Experimental results

SiO2 (α-quartz, adiabatic, constant electric field, 298 K) was studied experimentally, and its elastic constant C12 equals 7.04 GPa.

As measured, KI (fcc, adiabatic, 300 K) is found to have an elastic constant C12 of 4.05 GPa.

As measured, TaC (Fm-3m, B1) is found to have an elastic constant C12 of 150 GPa.

Si (cubic, 298 K) was studied experimentally, and its elastic constant C12 equals 63.94 GPa.

Cs2SO4 (orthorhombic, 293 K) was studied experimentally, and its elastic constant C12 equals 19.58 GPa.

NaF (Fm-3m, rock-salt) was studied experimentally, and its elastic constant C12 equals 25 GPa.

As measured, ZrC0.94 (given for compositions ZrC0.94 to ZrC0.89, 298 K) is found to have an elastic constant C12 of 98.7 GPa.

As measured, HfN (Fm-3m, rock salt) is found to have an elastic constant C12 of 119 GPa.

Pb0.965Tl0.035 (77 K) was studied experimentally, and its elastic constant C12 equals 44.32 GPa.

As measured, Al2O3 (300 K) is found to have an elastic constant C12 of 163.97 GPa.

NaClO3 (293 K) was studied experimentally, and its elastic constant C12 equals 14.1 GPa.

As measured, Ni (low reliability, 80 K) is found to have an elastic constant C12 of 150.7 GPa.

As measured, ZnO (zincite, 293 K) is found to have an elastic constant C12 of 111.7 GPa.

NaF (Fm-3m, NaCl type, adiabatic, 300 K) was studied experimentally, and its elastic constant C12 equals 23.8 GPa.

As measured, Fe (bcc) is found to have an elastic constant C12 of 141 GPa.

Li (298 K) was studied experimentally, and its elastic constant C12 equals 11.44 GPa.

KI (298 K) was studied experimentally, and its elastic constant C12 equals 4.4 GPa.

As measured, Mg2SiO4 (orthorhombic) is found to have an elastic constant C12 of 66.3 GPa.

GaSb was studied experimentally, and its elastic constant C12 equals 40.37 GPa.

As measured, Mg1.89Si0.97H0.33O4 (Fd-3m, hydrous ringwoodite (γ), hydrous, 2.2 wt% H2O) is found to have an elastic constant C12 of 92 GPa.

Ni (Fm-3m, fcc) was studied experimentally, and its elastic constant C12 equals 140 GPa.

Cu (80 K) was studied experimentally, and its elastic constant C12 equals 124.19 GPa.

Ni (fcc) was studied experimentally, and its elastic constant C12 equals 147.3 GPa.

As measured, Cu (Fm-3m, fcc) is found to have an elastic constant C12 of 124.9 GPa.